Experimental results

composition & method & density [g/cm³] \\
\hline
Ca2Al(OH)7(H2O)3 (hydrocalumite) & experiment & 2.15 \\
Ni2Si (290 K) & experiment & 7.2 \\
CdO (Fm-3m, NaCl type) & experiment & 8 \\
PbS2O3 (orthorhombic, calculated from X-ray cell) & experiment & 5.3 \\
ZnSe (F-43m, zincblende, Cr2+-doped laser crystal) & experiment & 5.26 \\
SiC (beta, whisker, from specific gravity) & experiment & 3.15 \\
Mo3P & experiment & 9.14 \\
FeSO4(H2O) (szomolnokite) & experiment & 3.08 \\
H2SeO4(H2O) (printed as specific gravity, 288 K) & experiment & 2.627 \\
NaH2AsO4(H2O) (orthorhombic) & experiment & 2.535 \\
Cu (vacuum-distilled, compressed, 293 K) & experiment & 8.9376 \\
Ag3AuSe2 (I4132, fischesserite, X-ray density) & experiment & 9.1 \\
CoAs2 (Co-safflorite, monoclinic deformed marcasite, 299 K) & experiment & 7.479 \\
CeO2 & experiment & 7.215 \\
Ta2O5 (orthorhombic) & experiment & 8 \\
CuBGeSe4 (tetragonal) & experiment & 4.47 \\